formula	defect level below the conduction band (experimental) [eV]
SiC (6H, donor, Si site, for V)	1.6
SiC (donor, for N)	0.07
SiC (P63mc, 6H, donor, site splitting not resolved, for N)	0.1
Si (charge transition (-/0), approximate, ion-irradiated n-type collector, for divacancy)	0.41